| composition | shear modulus [GPa], measured |
|---|---|
| TiO2 (P42/mnm, rutile, Hill average from single-crystal constants, 298 K) | 112.44 |
| Ag (Fm-3m, fcc) | 30 |
| Cu (polycrystal) | 46.3 |
| H2O (ice) | 3.488 |
| Mg (single-crystal shear on (0001) glide plane along glide direction, along [11-20]) | 16.67 |
| LiNbO3 (trigonal, Hill average of single-crystal constants, adiabatic, 293 K) | 66.2 |
| Si (polycrystal, 298 K) | 67 |
| Zn (polycrystal, hcp, 293 K) | 41.9 |
| Ti (polycrystal, commercially pure 99.5% Ti, annealed, 298 K) | 38.6 |
| Pd0.775Cu0.06Si0.165 (amorphous, as-spun metallic glass ribbon) | 33.6 |
| Cu2O (Cu2O type, Hill average from single-crystal elastic constants) | 10.35 |
| Al (polycrystal, annealed, commercial purity) | 25 |
| Zr (P63/mmc, polycrystal, hcp, 298 K) | 36.5 |
| Al2O3 (ceramic, 99.9% pure) | 155 |
| Co2SiO4 (isotropic average, 700 K) | 59.1 |
| Fe (99.9% Fe, 298 K) | 80.26 |
| Mo (bcc, single-crystal <111> shear, (c11-c12+c44)/3, along [111]) | 134 |
| Fe (120 K) | 86.4 |
| Ag (single-crystal modulus for specimen axis along the given direction, along [100]) | 43.64 |
| Pd77.5Cu6Si16.5 (amorphous) | 31.5 |
| Mg2Pb | 28.3 |
| Al (Fm-3m, fcc) | 26.18 |
| ZrO2 | 83 |
| S (orthorhombic, isotropic average, 298 K) | 5.3 |